Experimental results

compound	static permittivity (measured)
GaSb (300 K)	15.69
BeO (ceramic, at MHz, 99.6% pure)	6.5